Another example is Zn3In2S6, with an energy gap of 2.81 eV. Ga0.2In0.8Sb has an energy gap of about 0.23 eV.